AlN (ceramic, 298 K) was studied experimentally, and its Poisson's ratio equals 0.25.